Measured properties

Experiment gives ZrB a microindentation hardness of 35 GPa.
Experiment gives Al23O27N5 (Fd-3m, ceramic, spinel (gamma-AlON), 200 g load) a microindentation hardness of 19.5 GPa.